{"formula": "USb2 (P4/nmm, for U)", "source": "lab-measured", "effective paramagnetic moment [μB]": 3}
{"formula": "PrAs (Fm-3m, NaCl type, for Pr)", "source": "lab-measured", "effective paramagnetic moment [μB]": 3.8}
{"formula": "U3O8 (room-temperature value, for U, 298 K)", "source": "lab-measured", "effective paramagnetic moment [μB]": 1.32}
{"formula": "DyCu2Si2 (I4/mmm, ThCr2Si2 type, for Dy, 150 to 300 K)", "source": "lab-measured", "effective paramagnetic moment [μB]": 10.58}
{"formula": "RbO2 (per O2- ion, for O, 293 K)", "source": "lab-measured", "effective paramagnetic moment [μB]": 1.89}
{"formula": "CrCl3(H2O)6 (from molar susceptibility, diamagnetic correction neglected, for Cr)", "source": "lab-measured", "effective paramagnetic moment [μB]": 4.08}
{"formula": "TbNiAl2 (Cmcm, polycrystal, MgCuAl2 type, Curie-Weiss fit above 50 K, for Tb)", "source": "lab-measured", "effective paramagnetic moment [μB]": 9.37}
{"formula": "VO(H2O)5(ClO4)2 (for V)", "source": "lab-measured", "effective paramagnetic moment [μB]": 1.7}
{"formula": "Cs2CuCl4 (component along the complex's 4-fold axis, for Cu, along parallel to 4-fold axis of CuCl4, 300 K)", "source": "lab-measured", "effective paramagnetic moment [μB]": 2.18}
{"formula": "CeIn (fit above about 73 K, for Ce)", "source": "lab-measured", "effective paramagnetic moment [μB]": 2.63}
{"formula": "Gd2Co3Si5 (for Gd)", "source": "lab-measured", "effective paramagnetic moment [μB]": 7.89}
{"formula": "ErP (above 4 K, for Er)", "source": "lab-measured", "effective paramagnetic moment [μB]": 9.3}